Measured properties

compound, source, formation enthalpy [kJ/mol]
"Mg3Al2Si3O12 (pyrope, 298.15 K)", measured, -6286.5
"Al2O3 (γ, 298 K)", measured, -1665
CoFe2O4 (298 K), measured, -1087.4
As2Se3, measured, -102.6
H3BO3, measured, -1094
GaSb (298 K), measured, -38.49
"ZrSi2 (orthorhombic, 298 K)", measured, -159.4
"TiN (Fm-3m, B1, 298 K)", measured, -336.2